composition	unit cell (lab-measured)
NiTi (B19')	a = 2.885 Å
Ba8Ni5.8Ge40.2 (Pm-3n, type-I clathrate, 298 K)	a = 10.678 Å
CaFe2As2 (orthorhombic, low temperature)	a = 5.542 Å, b = 5.465 Å, c = 11.645 Å
Ga2S3 (F-43m, α, zincblende, form stable below 550 C)	a = 5.17 Å
FeSe2 (Pa-3, pyrite, FeSe2-x, x from 0 to 0.05, high-pressure synthesis)	a = 5.786 Å
LuIr3B2 (ErIr3B2 type)	a = 5.394 Å, b = 9.354 Å, c = 3.08 Å
Na2Mn5FeAl(PO4)6 (bobfergusonite, monoclinic)	b = 12.465 Å
GdPO4(H2O)0.5 (P6222, hexagonal)	a = 6.89 Å, c = 6.32 Å